| formula | unit cell, experimental |
|---|---|
| Sb2Se3 (orthorhombic) | a = 11.78 Å, b = 3.97 Å, c = 11.63 Å |
| Rb0.27WO3 (P63/mcm, powder, hexagonal tungsten bronze) | a = 7.39 Å, c = 7.54 Å |